In the laboratory, La0.65Al0.35 (amorphous, melt-spun glass) shows a superconducting temperature of 1.822 K. In the laboratory, YBa2Cu3O7 (oxygen content nominal) shows a superconducting temperature of 89 K. In the laboratory, NbSiAs (P4/nmm, PbFCl type) shows a superconducting temperature of 8.2 K. According to lab measurements, Th (zero field) has a superconducting temperature of 1.39 K. According to lab measurements, La1.8Ba0.2CuO4 has a superconducting temperature of 25.6 K. In the laboratory, Nb3Te4 (hP14) shows a superconducting temperature of 1.8 K. According to lab measurements, Pd1.1Te has a superconducting temperature of 4.07 K. According to lab measurements, CsBiC8 (β, stage 2) has a superconducting temperature of 2.7 K. In the laboratory, YBa2Cu3O6.94 (ceramic, orthorhombic, zero resistance) shows a superconducting temperature of 91 K. In the laboratory, Er0.9Pr0.1Ba2Cu3O6.9 (ceramic, 123, zero resistance) shows a superconducting temperature of 85 K. In the laboratory, YBa2Cu3O7 (film, on SrTiO3, processed at 605 C) shows a superconducting temperature of 92 K. In the laboratory, HgBa2CaCu2O6 (P4/mmm, HBCCO-1212, solid state synthesis) shows a superconducting temperature of 128 K.